[experimental] TlNb2O5F (ceramic, pyrochlore-related, for Tl, 573 to 973 K): activation energy of ionic conduction = 4.4 kcal/mol